Experimental results

Experiment gives NaAlSi3O8 (P-1, at 589 nm, albite, single value for biaxial crystal) a refractive index of 1.53.

Experiment gives Mg2(CO3)(HBO3)(H2O)5 (P2/m, at 589 nm, canavesite, middle principal value) a refractive index of 1.494.

Experiment gives K2(UO2)2(Si2O5)3(H2O)4 (at 589 nm, weeksite) a refractive index of 1.603.

Experiment gives Na0.18Ca0.82Al1.82Si2.18O8 (at 589 nm, bytownite (plagioclase), natural mineral, minor K and Fe, middle principal value) a refractive index of 1.576.

Experiments find that Gd2O2S (ceramic, Pr,Ce-doped) has a refractive index of 2.2.

Experiment gives MgSO4(H2O)7 (at 589 nm, epsomite, single value for anisotropic crystal) a refractive index of 1.46.

Experiments find that K2Pt(CN)6 (middle principal value) has a refractive index of 1.505.

Experiment gives CaB3O4(OH)3(H2O)2 (at 589 nm, meyerhofferite, greatest principal value) a refractive index of 1.56.

Experiment gives FePO4 (Pnma, at 589 nm, heterosite, natural mineral, may contain Mn, greatest principal value) a refractive index of 1.91.

Experiments find that InP (at 920 nm, at band gap wavelength) has a refractive index of 3.41.

Experiments find that CaWO4 (at 589 nm, scheelite) has a refractive index of 1.92.

Experiment gives Pb2CuCl2(OH)4 (at 589 nm, diaboleite, in the basal plane) a refractive index of 1.98.

Experiment gives Ca4Si3O9(OH)2 (at 589 nm, foshagite, greatest principal value) a refractive index of 1.598.

Experiments find that ZnS (at 3000 nm) has a refractive index of 2.257.

Experiments find that GdF3 (film, at 193 nm, depends on deposition conditions) has a refractive index of 1.68.

Experiment gives LiInS2 (at 1400 nm, as-grown, middle principal value) a refractive index of 2.1508.